Laboratory data

compound	isomer shift (experimental) [mm/s]
K2SnCl4(H2O) (relative to BaSnO3 source at room temperature, for Sn, 80 K)	3.68
NaI (129I, relative to ZnTe, for I, 80 K)	-0.46
SnSe (orthorhombic, relative to BaSnO3, for Sn, 300 K)	3.31
Sn3(OH)4(NO3)2 (relative to alpha-Sn, for Sn)	1.43
LiFePO4 (triphylite, Fe2+ at Fe site, natural sample with 93% area, relative to room-temperature alpha-Fe, for Fe)	1.22
CoGaFeO4 (Fd-3m, polycrystal, spinel, B site, relative to Fe in Rh at 30 K, for Fe, 5 K)	0.24
InSb (relative to CaSnO3 source, for Sb, 4.2 K)	-8.53
GaAs (vs CuI; dilute 129I impurity from implanted 129mTe, after laser annealing, probably substitutional site, for I, 4.2 K)	-0.67
RbFeF4 (powder, α, relative to α-Fe at room temperature, for Fe, 80 K)	0.55
CsCl (against BaCl2.2H2O source at 4.2 K, for Cs, 4.2 K)	-0.01
FeF3(H2O)0.33 (Cmcm, hexagonal tungsten bronze, relative to metallic iron at 300 K, for Fe)	0.44
(NH4)2IrCl6 (193Ir 73 keV line, against 193Os/Os source, for Ir, 4.2 K)	-1.478